Experimental results

| formula | Schottky barrier for electrons [eV], experimental |
|---|---|
| Ge (n-type, effective barrier, before dopant segregation, with NiGe) | 0.72 |
| GaAs ((100) face, 6e+16 carriers per cm³, n-type, clean interface, image-force corrected, with Au, 298 K) | 0.89 |
| GaAs ((100) face, n-type, no interlayer, with Al) | 0.84 |
| Si ((111) face, n-type, vacuum-cleaved surface, with Cu) | 0.79 |
| SiC ((0001) face, 6H, n-type, not corrected for image-force lowering, with Au) | 1.4 |
| Si ((111) face, flat-band barrier, unreconstructed (1x1) interface, with Ag, 298 K) | 0.78 |
| SiC (P63mc, (0001) face, 6H, n-type, Si-face, as-deposited contact, with Mg) | 0.3 |
| Si ((001) face, n-type, epitaxial {110} silicide, laterally homogeneous, image-force lowering not corrected, with CoSi2) | 0.58 |
| InP (n-type, metal deposited at cryogenic temperature, with Pd, 298 K) | 0.96 |
| Si (n-type, ~0.5 ohm cm, with Ag) | 0.79 |
| SiC (P63mc, 4H, Si face, zero-field barrier, with Au) | 1.8 |
| GaN (film, (0001) face, Ni/Au contact, unintentionally doped, plasma-etched damaged surface, non-ideal diode, ideality factor 1.79, with Ni, 298 K) | 0.66 |
| CdS (chemically prepared surface, with Cu, 298 K) | 0.5 |
| GaAs (evaporated Pt film, with Pt) | 0.91 |
| SiC (P63mc, (0001) face, 4H, Si face, zero-field barrier, with Ni) | 1.6 |
| Si (n-type, silicide contact, with CrSi2) | 0.57 |